Measured properties

Q: What longitudinal speed of sound has been measured for Li?
A: 6000 m/s.

Task: give the experimental result for K.
Answer: longitudinal speed of sound 2600 m/s

Q: What longitudinal speed of sound has been measured for LiNa5Mo9O30 (along b)?
A: 5240 m/s.

Task: give the experimental result for Sm0.58Y0.42S (Fm-3m, polycrystal, NaCl type).
Answer: longitudinal speed of sound 3990 m/s

Task: give the experimental result for Si (cubic).
Answer: longitudinal speed of sound 9100 m/s

Task: give the experimental result for Si (typical value).
Answer: longitudinal speed of sound 8490 m/s

Task: give the experimental result for Zn4Si2O7(OH)2(H2O) (hemimorphite, near b-c plane; along = direction cosines, along [-0.025,1.000,-0.003], 298 K).
Answer: longitudinal speed of sound 6560 m/s

Task: give the experimental result for SiO2 (quartz, X cut, along a).
Answer: longitudinal speed of sound 5740 m/s

Q: What longitudinal speed of sound has been measured for Pb (293 K)?
A: 2160 m/s.

Task: give the experimental result for Zn4Si2O7(OH)2(H2O) (hemimorphite, near a-b plane; along = direction cosines, along [-0.886,0.464,0.025], 298 K).
Answer: longitudinal speed of sound 5530 m/s

Task: give the experimental result for Gd (P63/mmc, hcp, 293 K).
Answer: longitudinal speed of sound 3000 m/s

Task: give the experimental result for Pb (typical value).
Answer: longitudinal speed of sound 2200 m/s

Q: What longitudinal speed of sound has been measured for V (polycrystal, bcc)?
A: 6020 m/s.

Task: give the experimental result for In (I4/mmm, A6 (tetragonal)).
Answer: longitudinal speed of sound 2460 m/s

Q: What longitudinal speed of sound has been measured for Cd3As2 (polycrystal)?
A: 3450 m/s.

Q: What longitudinal speed of sound has been measured for Bi2O2Se?
A: 3540 m/s.

Task: give the experimental result for C (Fd-3m, diamond, along [111]).
Answer: longitudinal speed of sound 18600 m/s

Q: What longitudinal speed of sound has been measured for Bi6Cu2Se3.8Cl0.2O6 (polycrystal)?
A: 3000 m/s.

Q: What longitudinal speed of sound has been measured for Ag (along [100])?
A: 3440 m/s.

Task: give the experimental result for SiO2 (amorphous, silica glass).
Answer: longitudinal speed of sound 5900 m/s

Task: give the experimental result for LaFe3CoSb12 (Im-3, filled skutterudite, 298 K).
Answer: longitudinal speed of sound 4480 m/s

Task: give the experimental result for Ag (polycrystal).
Answer: longitudinal speed of sound 3690 m/s

Task: give the experimental result for Mg (annealed, 298 K).
Answer: longitudinal speed of sound 5770 m/s

Task: give the experimental result for LiGaO2 (orthorhombic, class 2mm, piezoelectrically stiffened, along c).
Answer: longitudinal speed of sound 6450 m/s

Task: give the experimental result for Al2O3 (sapphire).
Answer: longitudinal speed of sound 11500 m/s

Task: give the experimental result for ZnO (P63mc, wurtzite, thickness extensional, piezoelectrically stiffened, along c).
Answer: longitudinal speed of sound 6400 m/s

Task: give the experimental result for C (Fd-3m, diamond, along [100]).
Answer: longitudinal speed of sound 17800 m/s

Task: give the experimental result for Ca.
Answer: longitudinal speed of sound 4180 m/s

Task: give the experimental result for SiO2 (amorphous, high-purity fused silica, literature value).
Answer: longitudinal speed of sound 5970 m/s

Task: give the experimental result for Zn4Si2O7(OH)2(H2O) (hemimorphite, near a-c plane; along = direction cosines, along [0.409,-0.016,-0.912], 298 K).
Answer: longitudinal speed of sound 5910 m/s

Task: give the experimental result for Re (P63/mmc, hcp, 293 K).
Answer: longitudinal speed of sound 5360 m/s

Q: What longitudinal speed of sound has been measured for Cu0.7Zn0.3 (70Cu:30Zn brass)?
A: 4700 m/s.